Values from experiment

## TaC0.984 (γ, 771 K)
Measured results
unit cell: a = 4.467 Å

## Hg (R-3m, A10, hexagonal axes)
Measured results
unit cell: a = 3.46 Å, c = 6.71 Å

## UCo4B4 (P42/nmc, CeCo4B4 type)
Measured results
unit cell: a = 5.097 Å, c = 7.037 Å

## Al2CuLi (T1, hexagonal)
Measured results
unit cell: a = 4.96 Å, c = 9.35 Å

## Mn3AgN (Pm-3m, Mn4N type, 298 K)
Measured results
unit cell: a = 4.019 Å

## TbPdIn (P-62m, Fe2P type)
Measured results
unit cell: a = 7.647 Å, c = 3.843 Å

## NaBePO4 (beryllonite)
Measured results
unit cell: a = 8.16 Å, b = 7.79 Å, c = 14.08 Å

## Al6P6O24(H2O)4 (powder, AlPO-H2 (AHT framework), monoclinic, unique axis c, gamma = 121.49 deg)
Measured results
unit cell: a = 9.486 Å, b = 9.914 Å, c = 8.126 Å

## GdN (Fm-3m, film, rock-salt, polycrystalline sputtered film, 10 nm crystallites, slightly above bulk value)
Measured results
unit cell: a = 5.05 Å

## (NH4)3P3O6S3
Measured results
unit cell: a = 12.45 Å, b = 12.755 Å, c = 8.154 Å

## LiCdFeF6 (P-31c, LiCaAlF6 type)
Measured results
unit cell: a = 5.118 Å, c = 9.543 Å

## AlFe24O6(PO4)17(OH)12(H2O)75 (cacoxenite, hexagonal)
Measured results
unit cell: a = 27.669 Å

## Ca9BaCl2(PO4)6 (P63/m, H5_7 type)
Measured results
unit cell: a = 9.66 Å, c = 6.88 Å

## Au0.47Mn0.53 (tetragonal, 47 at.% Au, 397 K)
Measured results
unit cell: a = 3.229 Å

## Mg(OH)2 (orthorhombic)
Measured results
unit cell: a = 3.792 Å, b = 10.16 Å

## Tb2(SO4)3(H2O)8 (monoclinic)
Measured results
unit cell: a = 13.502 Å, b = 6.751 Å, c = 18.275 Å

## SiO2 (α, hexagonal, 298 K)
Measured results
unit cell: a = 4.903 Å, c = 5.393 Å

## ZrFe2 (Fd-3m, MgCu2 type (C15))
Measured results
unit cell: a = 7.04 Å

## HAl(UO2)4(PO4)4(H2O)16 (sabugalite)
Measured results
unit cell: a = 19.426 Å, b = 9.843 Å, c = 9.85 Å

## BaGa2GeS6 (trigonal)
Measured results
unit cell: c = 8.671 Å

## Gd (P63/mmc, hcp, 298 K)
Measured results
unit cell: a = 3.63 Å, c = 5.78 Å

## K2NaNiF6 (Fm-3m, cubic elpasolite)
Measured results
unit cell: a = 8.211 Å

## Te
Measured results
unit cell: a = 4.456 Å, c = 5.922 Å

## Co3S4 (Fd-3m, spinel)
Measured results
unit cell: a = 9.36 Å

## HoBa2Cu3O7 (nominal O7)
Measured results
unit cell: b = 3.881 Å

## CdP2 (β, tetragonal, 300 K)
Measured results
unit cell: a = 5.29 Å

## La9.67Si5AlO26 (P63, ceramic, apatite, 298 K)
Measured results
unit cell: a = 9.732 Å, c = 7.223 Å

## (Fe0.58Ni0.42)3P0.7B0.3 (polycrystal, tetragonal, phase in crystallized Fe-Ni-P-B glass, composition inferred from lattice parameters)
Measured results
unit cell: a = 8.914 Å, c = 4.381 Å

## HfNCl0.7 (β, cleaved ab surface, nearest-neighbour spot separation, 5 K)
Measured results
unit cell: a = 3.69 Å

## Mg0.5Zr2(PO4)3 (monoclinic, 298 K)
Measured results
unit cell: a = 12.422 Å, b = 8.902 Å, c = 8.822 Å

## CsClO4 (NaCl type (radical centres), high-temperature form, above about 220 C)
Measured results
unit cell: a = 7.97 Å

## Zn3Rb2(P2O7)2
Measured results
unit cell: a = 13.22 Å, b = 7.224 Å, c = 7.196 Å